MgO (Fm-3m, periclase, isothermal) | experimental | bulk modulus 160 GPa
Cr2O3 (eskolaite, adiabatic, 298 K) | experimental | bulk modulus 234 GPa
CdO | experimental | bulk modulus 140 GPa
B (α, B' fixed at 4, to 5 GPa) | experimental | bulk modulus 213 GPa
Al0.88Mg0.12 (quenched solid solution, before ageing, 293 K) | experimental | bulk modulus 69 GPa
AgReO4 | experimental | bulk modulus 31 GPa
MgO | experimental | bulk modulus 162 GPa
Mg3.6Al0.8Si3.6O12 (majorite, K' assumed 4) | experimental | bulk modulus 160 GPa
ZnO (P63mc, wurtzite) | experimental | bulk modulus 143 GPa
La1.4Sr0.6CuO4 (powder) | experimental | bulk modulus 165 GPa
Cu0.7Zn0.3 (polycrystal, brass, nominal 30% Zn, 293 K) | experimental | bulk modulus 112 GPa
FeO (wüstite, 298 K) | experimental | bulk modulus 154 GPa